Measured properties

- Pr2CuO4 (tetragonal): magnetic order (experimental) antiferromagnetic
- La0.6Ca0.4MnO3 (ceramic, perovskite): magnetic order (experimental) ferromagnetic
- Sr2IrO4 (canted moments): magnetic order (experimental) antiferromagnetic
- RhMnGe (C22 type): magnetic order (experimental) ferromagnetic
- MnS2 (Pa-3, hauerite (pyrite type), third kind ordering, 4.2 K): magnetic order (experimental) antiferromagnetic
- Mn3Si (Fm-3m, D0_3): magnetic order (experimental) antiferromagnetic
- BaZn2Fe16O27 (W-type hexagonal ferrite): magnetic order (experimental) ferrimagnetic
- Fe3GeTe2: magnetic order (experimental) ferromagnetic
- CuSeO4(H2O)5 (chain Cu spins only, in applied field; other Cu spins paramagnetic): magnetic order (experimental) antiferromagnetic
- LiFe0.5Ta0.5O2F: magnetic order (experimental) antiferromagnetic
- Sr2CrMoO6 (Fm-3m): magnetic order (experimental) ferrimagnetic
- VCl2 (P-3m1, CdI2 type, 3-sublattice): magnetic order (experimental) antiferromagnetic
- Pr2BaNiO5: magnetic order (experimental) antiferromagnetic
- BiNiO3 (weak spin-canted moment): magnetic order (experimental) antiferromagnetic
- Cr (incommensurate linear spin density wave, longitudinal below 123.5 K): magnetic order (experimental) antiferromagnetic
- Fe2O3 (R-3c, hematite, weak parasitic moment above Morin transition): magnetic order (experimental) antiferromagnetic
- FeTiO3 (ilmenite, spins parallel to [001]): magnetic order (experimental) antiferromagnetic
- YBaCuFeO5 (incommensurate to commensurate antiferromagnetic transition): magnetic order (experimental) antiferromagnetic
- DyTiO3 (Pnma): magnetic order (experimental) ferrimagnetic
- Ba2CoF6: magnetic order (experimental) antiferromagnetic
- Fe3PtN (perovskite): magnetic order (experimental) ferromagnetic
- Mn0.5Zn0.5Fe2O4 (Fd-3m, spinel): magnetic order (experimental) ferrimagnetic
- CuBrPb2Nb3O10 (P4/mmm): magnetic order (experimental) antiferromagnetic
- LaTiO3 (GdFeO3-type perovskite, G-type): magnetic order (experimental) antiferromagnetic
- BiNiO3 (P-1): magnetic order (experimental) antiferromagnetic
- Fe65Co35: magnetic order (experimental) ferromagnetic
- UPt3 (extremely small moment, coexists with superconductivity): magnetic order (experimental) antiferromagnetic
- MnCO3 (R-3c, canted, weak ferromagnetic moment): magnetic order (experimental) antiferromagnetic
- Pd0.99Fe0.01 (polycrystal): magnetic order (experimental) ferromagnetic
- PrSi2: magnetic order (experimental) ferromagnetic
- ErRu2Si2: magnetic order (experimental) antiferromagnetic
- YCrO3 (powder, canted, weak ferromagnetism below Néel temperature): magnetic order (experimental) antiferromagnetic